Reported measurements

compound	unit cell (experimental)
Fe2TiO5 (pseudobrookite, phase in sintered bauxite tailings, 1300-1400 C)	a = 9.784 Å, b = 9.978 Å, c = 3.719 Å
HgS (cubic cell)	a = 5.85 Å
NiTe (hexagonal)	a = 3.965 Å, c = 5.365 Å
Cu2ZnSnSe4 (tetragonal, grown by chemical transport)	a = 5.695 Å, c = 11.348 Å
CeVO3 (perovskite)	a = 3.9 Å
Ba4SiAs4 (P-43n)	a = 13.307 Å
Mn3AlN1.2 (polycrystal, 298 K)	a = 3.861 Å
PuBi (Fm-3m, NaCl type)	a = 6.35 Å
Ru(NH3)5Cl3 (orthorhombic)	a = 13.48 Å, b = 10.55 Å, c = 6.79 Å
BaZrO3 (Pm-3m, cubic perovskite)	a = 4.182 Å
CsTa2(PO4)2(P3O10)	a = 5.136 Å, b = 10.9 Å, c = 14.392 Å
LiAl(SiO3)2 (spodumene)	a = 9.466 Å, b = 8.394 Å, c = 5.221 Å
U3Si (cubic)	a = 4.346 Å
AmOCl (P4/nmm, PbFCl type)	a = 4 Å, c = 6.78 Å
Bi2Se3 (R-3m, tetradymite type, 298 K)	a = 4.143 Å, c = 28.676 Å
Mg2Ni (hexagonal)	a = 5.205 Å, c = 13.236 Å
La2CuO4 (K2NiF4 type)	a = 3.77 Å, c = 13.25 Å
BiNSr3 (Pm-3m, cubic antiperovskite)	a = 5.207 Å
PbCo(SeO3)2 (α, orthorhombic)	a = 12.821 Å, b = 5.49 Å, c = 7.909 Å
Gd2O2S (trigonal)	a = 3.851 Å, c = 6.667 Å
YGaO3 (P63cm, hexagonal)	a = 6.065 Å, c = 11.615 Å
AlAs (F-43m, zincblende (B3))	a = 5.63 Å
BaTiO3 (Pm-3m, cubic perovskite, cubic, 1645 K)	a = 4.078 Å
CeRh1.2Sn4.0 (Pm-3n, Pr3Rh4Sn13 type)	a = 9.71 Å
Eu2O3 (monoclinic B-type)	a = 14.177 Å, b = 3.633 Å, c = 8.847 Å
Mn (γ, face-centred tetragonal cell, electrolytic, 298 K)	c = 3.563 Å
Co2TaAl (298 K)	a = 5.93 Å
BaB6 (Pm-3m, CaB6 type)	a = 4.29 Å
Bi2Sr2Ca2Cu3O10 (2223, average subcell, incommensurately modulated)	a = 5.41 Å, b = 5.43 Å
Cd0.8Fe1.2SnS4	a = 10.56 Å
Pu2PdGa8 (P4/mmm, Ho2CoGa8 type)	a = 4.309 Å, c = 11.217 Å
Co6Al11Si6 (τ5)	a = 8.084 Å, b = 14.544 Å, c = 21.354 Å